Experimental results

Researchers measured Pb5Ge3O11 (trigonal, X-ray density) and found that its density is 7.326 g/cm³.
When Al2O3 (corundum, natural ruby, Cr-doped) is measured, the density is 3.99 g/cm³.
When Ca70Mg30 (amorphous, metallic glass) is measured, the density is 1.45 g/cm³.
When Rb2S5 is measured, the density is 2.67 g/cm³.